Measured properties

| composition | core-level binding energy [eV], experimental |
|---|---|
| Ni2SiO4 (O 1s, non-bridging oxygen, orthosilicate composition, for O) | 530.7 |
| W (4f, surface with chemisorbed CO, referenced to Fermi level, for W) | 30.7 |
| Pt (3d3/2, for Pt) | 2202 |
| Te (3d5/2, for Te) | 572.7 |
| HgS (4f7/2, for Hg) | 99.6 |
| S (2s, from valence band top, for S) | 230.9 |
| Ce (4p3/2, for Ce) | 206.5 |
| (NH4)2SnCl6 (Sn 3d5/2, referenced to Au 4f5/2 at 87.0 eV, for Sn) | 486 |
| TiO2 (2p3/2, for Ti) | 458.7 |
| In2O (3d5/2, for In) | 444 |
| Co(OH)2 (Co 2p3/2, for Co) | 781 |
| CeO2 (powder, fluorite, O 1s, O2-adsorbed sample, for O) | 529.1 |
| Sr (Sr 3d5/2, for Sr) | 134.2 |
| La2(CO3)3 (film, 3d5/2, for La) | 833.5 |
| Fe3O4 (2p3/2, for Fe) | 711.2 |
| K4Mo(NO)(CN)5 (N 1s, NO group, for N) | 401.1 |